{"formula": "MgO (film, polycrystalline film)", "source": "experimental", "density [g/cm³]": 3.595}
{"formula": "AgBiS2 (room-temperature phase, hexagonal, 298 K)", "source": "experimental", "density [g/cm³]": 6.94}
{"formula": "PbBiO2Cl (perite)", "source": "experimental", "density [g/cm³]": 8.16}
{"formula": "Th3P4", "source": "experimental", "density [g/cm³]": 8.59}
{"formula": "NdS2 (tetragonal)", "source": "experimental", "density [g/cm³]": 5.34}
{"formula": "MnUSe3 (orthorhombic)", "source": "experimental", "density [g/cm³]": 7.63}
{"formula": "KSnPS4 (calculated from X-ray cell, 100 K)", "source": "experimental", "density [g/cm³]": 3.011}
{"formula": "Mg", "source": "experimental", "density [g/cm³]": 1.725}